Experimental results

composition, source, static permittivity
"SrTiO3 (cubic, high frequency, clamped)", measured, 300
"Y2O3 (film, 3.9 nm thick gate dielectric)", measured, 10